Values from experiment

composition, source, reflectance [%]
"Ag3SbS3 (pyrargyrite, white light, natural mineral, mean value)", lab-measured, 30